Measured properties

Measurements on Al (commercial purity, 293 K) yield a Young's modulus of 71 GPa.
Measurements on Al2O3 (α, whisker) yield a Young's modulus of 434 GPa.